[lab-measured] Cu (from room-temperature elastic constants, elastic, 298 K): Debye temperature = 342 K
[lab-measured] Mo (chosen to fit specific heat at 100-300 K, calorimetric, 100 to 300 K): Debye temperature = 375 K
[lab-measured] Na (from heat capacity at T near the Debye temperature, calorimetric): Debye temperature = 150 K
[lab-measured] Pr (hexagonal): Debye temperature = 138 K
[lab-measured] AgBr (calorimetric): Debye temperature = 140 K
[lab-measured] C (graphite, approximate): Debye temperature = 1970 K
[lab-measured] FeSi2: Debye temperature = 587 K
[lab-measured] Tb (α′, at 0 K, elastic): Debye temperature = 177 K
[lab-measured] W0.95Re0.05 (Im-3m, A2 (bcc), low-temperature limit, calorimetric): Debye temperature = 380 K
[lab-measured] Li2WO4 (powder, diffraction): Debye temperature = 205 K
[lab-measured] Li2WO4 (effective value for W atoms, anhydrous): Debye temperature = 172 K
[lab-measured] Fe (bulk Fe, approximate value): Debye temperature = 467 K